Experimental results

Experiments find that S has a density of 2.08 g/cm³. Experiments find that La4S3(Si2O7) (tetragonal, calculated from X-ray cell) has a density of 5.18 g/cm³.